For Cr₃B₂, the energy gap is zero. Mn₂B has an energy gap of 0 eV. It is a metal.